Reported measurements

ErLaO3 (orthorhombic) by measurement -> unit cell a = 6.07 Å
Ni0.95Fe2.03O4 (Fd-3m, ceramic, spinel) by measurement -> unit cell a = 8.344 Å
TlDySe2 (monoclinic) by measurement -> unit cell a = 7.29 Å, b = 16.35 Å, c = 4.23 Å
TbOBr by measurement -> unit cell a = 3.891 Å, c = 8.219 Å